- La6FeGe2S14 (hexagonal): unit cell (measured) a = 10.32 Å
- LaCo4BH2.8 (P6/mmm, CeCo4B type, 298 K): unit cell (measured) a = 5.29 Å, c = 7.14 Å
- Cd3N2 (Mn2O3 type): unit cell (measured) a = 10.7 Å
- TiO (monoclinic, vacancy-ordered superstructure, c unique axis): unit cell (measured) a = 5.86 Å, b = 9.34 Å, c = 4.14 Å
- Ag0.45Ga0.45Ge0.55S2 (annealed at 450 C and quenched): unit cell (measured) a = 12 Å, b = 22.88 Å, c = 6.87 Å
- (NH4)2CrO4 (monoclinic): unit cell (measured) b = 6.27 Å, c = 7.66 Å
- YbGaO3 (orthorhombic): unit cell (measured) a = 5.21 Å, b = 5.51 Å, c = 7.49 Å
- Ca9BaCl2(PO4)6 (H5_7 type): unit cell (measured) a = 9.66 Å, c = 6.88 Å
- AgPb4Sb4S10 (zoubekite): unit cell (measured) a = 18.7 Å, b = 6.49 Å, c = 4.58 Å
- Y2TiO5 (orthorhombic): unit cell (measured) a = 10.35 Å, b = 3.7 Å, c = 11.25 Å
- MgAl2O4 (cubic): unit cell (measured) a = 8.11 Å
- Rb2Hg3Sn2S8 (monoclinic): unit cell (measured) a = 10.13 Å, b = 6.54 Å, c = 13.43 Å